Reported measurements

SnSe (black phosphorus type) by measurement -> melting point 861 °C
CrO3 (slight decomposition on melting) by measurement -> melting point 196 °C
Nd(BrO3)3(H2O)9 by measurement -> melting point 66.7 °C
Al2O3 (R-3c, α, corundum (ruby), ruby, about 0.05% Cr2O3) by measurement -> melting point 2050 °C
PbSO4 (dissociates from about 800 C) by measurement -> melting point 1087 °C
SO2 by measurement -> melting point -72 °C
CsAl(SO4)2(H2O)12 (cubic alum) by measurement -> melting point 117 °C
Mo4O11 (DTA endotherm in reacted B-MoO3 mixes at 10 C/min) by measurement -> melting point 820 °C
KBr (NaCl type) by measurement -> melting point 730 °C
HgBr2 (orthorhombic) by measurement -> melting point 237 °C
CdPr2S4 (I-43d, Th3P4 type, congruent) by measurement -> melting point 1500 °C
Mn3P (incongruent) by measurement -> melting point 1105 °C